compound & method & Poisson's ratio \\
\hline
Al (polycrystal, commercial purity, annealed) & experiment & 0.31 \\